When K2PdCl4 (least principal value) is measured, the refractive index is 1.522.
Researchers measured ZnS (polycrystal, at 3000 nm, CVD, 298 K) and found that its refractive index is 2.2572.
Researchers measured InP (F-43m, at 206.6 nm, zincblende) and found that its refractive index is 1.336.
Researchers measured CoSO4(H2O)4 (P21/c, at 589 nm, aplowite, greatest principal value) and found that its refractive index is 1.536.
When CdS (at 3390 nm, hexagonal (6mm), along c) is measured, the refractive index is 2.292.
Researchers measured KNbO3 (at 633 nm, ferroelectric mm2 phase, along a) and found that its refractive index is 2.279.
When CaMn3FeSi5O15 (P-1, at 589 nm, ferrorhodonite, natural sample, slightly off ideal composition, middle principal value) is measured, the refractive index is 1.736.
Researchers measured Bi4Ge3O12 (at 630 nm) and found that its refractive index is 2.098.
When Be3Al2Si6O18 (at 589 nm, beryl, natural gem, in the basal plane) is measured, the refractive index is 1.575.
Researchers measured BaCrO4 (at 589 nm, hashemite, orthorhombic) and found that its refractive index is 1.96.
Researchers measured InSb (at 8000 nm) and found that its refractive index is 4.
When Mg2(CO3)Cl(OH)(H2O)2.5 (at 589 nm, chlorartinite, mean index of uniaxial crystal) is measured, the refractive index is 1.51.
Researchers measured CuGaS2 (long-wavelength electronic limit n_inf, extrapolated, in the basal plane) and found that its refractive index is 2.493.
Researchers measured NH4SCN (P21/c, at 589 nm, middle principal value) and found that its refractive index is 1.684.
When MgO (at 2000 nm) is measured, the refractive index is 1.7.
When GaP (at 500 nm) is measured, the refractive index is 3.5.
When ZnS (film) is measured, the refractive index is 2.32.
Researchers measured HgS (at 11000 nm, in the basal plane) and found that its refractive index is 2.6.
When GaSb (at 5000 nm) is measured, the refractive index is 3.824.
Researchers measured ZrSiO4 (I41/amd, at 589.3 nm, zircon, approximate, varies between samples, in the basal plane) and found that its refractive index is 1.923.
When Th(NO3)4(H2O)5 (at 589 nm, greatest principal value) is measured, the refractive index is 1.646.
Researchers measured GaP (F-43m, at 827 nm, zincblende) and found that its refractive index is 3.178.
When CoSeO4(H2O)6 (at 589 nm, greatest principal value, 298 K) is measured, the refractive index is 1.5227.
Researchers measured BaTiO3 (at 800 nm, thin-film databook value) and found that its refractive index is 2.4.
When RbH2AsO4 (at 546 nm, along c) is measured, the refractive index is 1.52.
When K2Mg5Al(OH)4Si5Al3O20 (at 589 nm, eastonite, middle principal value) is measured, the refractive index is 1.577.
When BaAl2Si2O8 (P21/c, at 589 nm, paracelsian, least principal value) is measured, the refractive index is 1.5702.
When ZnSe (infrared) is measured, the refractive index is 2.41.
When Ca4Al2(NO3)2(OH)12(H2O)4 (at 589 nm, along c) is measured, the refractive index is 1.532.
Researchers measured GaSb (F-43m, at 1800 nm, zinc-blende) and found that its refractive index is 3.82.
Researchers measured CsTb(SO4)2(H2O)4 (P21/c, at 665 nm, middle principal value) and found that its refractive index is 1.542.
Researchers measured Ag3AsS3 (long-wavelength electronic limit n_inf, extrapolated, along c) and found that its refractive index is 2.519.